Measured properties

As measured, CdSe (hexagonal, constant electric field) is found to have an elastic constant C44 of 13.17 GPa. ZrC (298 K) was studied experimentally, and its elastic constant C44 equals 146.4 GPa. AlPO4 was studied experimentally, and its elastic constant C44 equals 43.15 GPa. Be (hexagonal, 150 K) was studied experimentally, and its elastic constant C44 equals 165.8 GPa. As measured, Al2O3 (sapphire, 298 K) is found to have an elastic constant C44 of 146.1 GPa. As measured, Mg (hexagonal, adiabatic, 298 K) is found to have an elastic constant C44 of 17 GPa. MgAl2O4 (Fd-3m, spinel, 298 K) was studied experimentally, and its elastic constant C44 equals 154 GPa. ZnS (hexagonal) was studied experimentally, and its elastic constant C44 equals 29 GPa. CdTe (F-43m, zinc blende, 298 K) was studied experimentally, and its elastic constant C44 equals 20.18 GPa. As measured, Mg1.854Fe0.144SiO4 (olivine) is found to have an elastic constant C44 of 64.6 GPa. CoO (296 K) was studied experimentally, and its elastic constant C44 equals 80.3 GPa. NaCl (Fm-3m, NaCl structure, adiabatic, 298 K) was studied experimentally, and its elastic constant C44 equals 12.65 GPa. Mo (bcc) was studied experimentally, and its elastic constant C44 equals 109 GPa. As measured, ZnS (hexagonal, 293 K) is found to have an elastic constant C44 of 28.6 GPa. NH4Br (solid, 293 K) was studied experimentally, and its elastic constant C44 equals 6.85 GPa. As measured, CdTe (293 K) is found to have an elastic constant C44 of 20.44 GPa. Ta0.953Mo0.047 (Im-3m, bcc, 300 K) was studied experimentally, and its elastic constant C44 equals 80 GPa. Pu (δ (fcc), stabilised with small amount of Ga, 298 K) was studied experimentally, and its elastic constant C44 equals 30.53 GPa. Ni (Fm-3m, fcc, 298 K) was studied experimentally, and its elastic constant C44 equals 124.7 GPa. NH4Cl (cubic) was studied experimentally, and its elastic constant C44 equals 8.3 GPa. Cu (Fm-3m, fcc, adiabatic, 298 K) was studied experimentally, and its elastic constant C44 equals 75.6 GPa. Cd (P63/mmc, hcp, adiabatic, 300 K) was studied experimentally, and its elastic constant C44 equals 19.85 GPa. InSb (F-43m, β-ZnS type, 298 K) was studied experimentally, and its elastic constant C44 equals 30.19 GPa. As measured, NaBr (Fm-3m, NaCl structure, adiabatic, 298 K) is found to have an elastic constant C44 of 9.9 GPa. As measured, (PbMg0.3333Nb0.6667O3)0.67(PbTiO3)0.33 (poled, small signal) is found to have an elastic constant C44 of 69 GPa. SrF2 (4 K) was studied experimentally, and its elastic constant C44 equals 33.08 GPa. ZnS (F-43m, zinc blende) was studied experimentally, and its elastic constant C44 equals 44.83 GPa. Cs (Im-3m, bcc, 78 K) was studied experimentally, and its elastic constant C44 equals 1.48 GPa. Mo0.731Re0.269 (Im-3m, bcc, 300 K) was studied experimentally, and its elastic constant C44 equals 132.3 GPa. As measured, Be (hexagonal) is found to have an elastic constant C44 of 155 GPa. As measured, Pb (isothermal, 293 K) is found to have an elastic constant C44 of 14.41 GPa. As measured, Bi2ZnB2O7 (orthorhombic, 298 K) is found to have an elastic constant C44 of 58 GPa.